Reported measurements

compound, source, electronic permittivity
Y2O3, measured, 3.64
"RbCl (Fm-3m, NaCl type)", measured, 2.2
"GaAs (semi-insulating, 10^9 ohm cm, 298 K)", measured, 10.9
"HgS (α-HgS, along c)", measured, 7.9
InSb (300 K), measured, 15.68
LaAlO3, measured, 4
"GaN (F-43m, zinc blende, 300 K)", measured, 5.35
CuInTe2 (298 K), measured, 9.2
"KCl (Fm-3m, rocksalt, long-wavelength electronic)", measured, 2.17
La2O3, measured, 4
"Ag3AsS3 (R3c, proustite, along c, 295 K)", measured, 6.3
"PbTe (8.2e+16 carriers per cm³, n-type, 300 K)", measured, 33
"NaF (Fm-3m, rock-salt, square of optical refractive index)", measured, 1.74
"Sn (optical dielectric constant, semiconducting tin)", measured, 24
Ar (solid), measured, 1.67
TbO1.5, measured, 4.5
Ge (diamond), measured, 16
Gd2O3, measured, 3.24
NaF (optical), measured, 1.74
"SnS (orthorhombic, along c)", measured, 16
PbTe, measured, 30
MgAl2O4 (from n squared), measured, 3
"TlBr (Pm-3m, CsCl type)", measured, 5.41
Mg2Sn, measured, 15.5